Researchers measured ZnS (at 400 nm, uniaxial crystal, in the basal plane) and found that its refractive index is 2.6.
When CsI (undoped) is measured, the refractive index is 1.8.
When LiNbO3 (median index) is measured, the refractive index is 2.3.
When CdTe (infrared optical material) is measured, the refractive index is 2.7.
Researchers measured Pb(UO2)2(PO4)2(H2O)4 (at 589 nm, przhevalskite, greatest principal value) and found that its refractive index is 1.8.
When Cu (film, at 550 nm, wavelength approximate) is measured, the refractive index is 0.88.
When Na0.33Al1.67Mg0.33Si4O10(OH)2(H2O)4 (at 589 nm, montmorillonite, approximate value, least principal value) is measured, the refractive index is 1.5.
Researchers measured NaFe3(SO4)2(OH)6 (R3m, at 589 nm, natrojarosite, in the basal plane) and found that its refractive index is 1.8.
Researchers measured CdTe (mid-range infrared, rounded) and found that its refractive index is 2.7.
When Ca3Al2O6(CaCO3)(H2O)11 (at 589 nm, calcium aluminate monocarbonate hydrate, hexagonal, in the basal plane) is measured, the refractive index is 1.6.
When SiC (below the absorption edge) is measured, the refractive index is 2.7.
Researchers measured CdTe (infrared ATR crystal) and found that its refractive index is 2.7.
Researchers measured KHg(SCN)3 (at 589 nm, greatest principal value) and found that its refractive index is 1.9.
Researchers measured Ca4Al2O7(H2O)12 (at 589 nm, in the basal plane) and found that its refractive index is 1.5.
When ZnSiF6(H2O)6 (at 486.1 nm, hexagonal, along c) is measured, the refractive index is 1.4.
When PbSO4 (at 486 nm, anglesite, greatest principal value, 293 K) is measured, the refractive index is 1.9.
Researchers measured CaAl3(PO4)2(OH)5(H2O) (at 589 nm, crandallite, triclinic dimorph, greatest principal value) and found that its refractive index is 1.6.
When LiInS2 (at 600 nm, as-grown, middle principal value) is measured, the refractive index is 2.2.
Researchers measured MnSO4(H2O) (at 589 nm, in white light, least principal value) and found that its refractive index is 1.6.
When Mo (at 1030 nm, 298 K) is measured, the refractive index is 2.4.
Researchers measured AgI (at 659 nm, along c) and found that its refractive index is 2.2.
When HIO3 (at 633 nm, α, along [100]) is measured, the refractive index is 2.
When Al2O3 (R-3c, at 5000 nm, sapphire, in the basal plane) is measured, the refractive index is 1.6.
When TiO2 (amorphous, film, at 550 nm, ion beam sputtered, oxygen pressure 4e-5 torr, as deposited) is measured, the refractive index is 2.5.